Task: give the experimental result for EuBr2 (P4/n, tetragonal).
Answer: melting point 677 °C

Task: give the experimental result for Be3N2 (Ia-3, α, Mn2O3 type).
Answer: melting point 2200 °C

Task: give the experimental result for BeO (ceramic, 99.5% BeO, density 2.87 g/cm3).
Answer: melting point 2570 °C

Q: What melting point has been measured for SnI4(S8)2 (orthorhombic)?
A: 101 °C.

Task: give the experimental result for Li2SnS3.
Answer: melting point 756.3 °C

Task: give the experimental result for Zn (cph).
Answer: melting point 420 °C

Task: give the experimental result for AgGaS2 (I-42d, chalcopyrite).
Answer: melting point 998 °C

Task: give the experimental result for FeBi4S7.
Answer: melting point 713 °C

Task: give the experimental result for CaMgSiO4 (monticellite).
Answer: melting point 1498 °C

Task: give the experimental result for OsO4 (monoclinic).
Answer: melting point 41 °C

Q: What melting point has been measured for Co2SiO4 (olivine)?
A: 1415 °C.

Task: give the experimental result for SiO2 (α-quartz, approximate).
Answer: melting point 1550 °C

Task: give the experimental result for Tb2O3.
Answer: melting point 2390 °C

Q: What melting point has been measured for W2B5 (hexagonal)?
A: 2365 °C.

Task: give the experimental result for CsCaCl3.
Answer: melting point 908 °C

Task: give the experimental result for Br2Sb3F16.
Answer: melting point 85.5 °C

Q: What melting point has been measured for Ti (Im-3m, bcc, commercially pure)?
A: 1668 °C.

Q: What melting point has been measured for FeNbP (congruent)?
A: 1820 °C.

Task: give the experimental result for Nb5Si3 (β).
Answer: melting point 2520 °C

Q: What melting point has been measured for PSBr3?
A: 37 °C.

Q: What melting point has been measured for Na2CrO4 (hexagonal)?
A: 792 °C.

Q: What melting point has been measured for Al2O3 (sapphire, doped with 0.1 wt% Ti)?
A: 2050 °C.

Task: give the experimental result for SOBr2.
Answer: melting point -52 °C

Task: give the experimental result for ZnSe (under about 9.8 MPa inert gas).
Answer: melting point 1515 °C